| Crystal | Band gap (eV) |
|---|---|
| Mo6I2S6 | 0 |
| NaMo6S8 | 0 |
| NdMo6Se8 | 0 |
| Zn2Mo3O8 | 1.9 |
| molybdenum diarsenide (MoAs2) | 0 |
| PbMo6Se8 | 0 |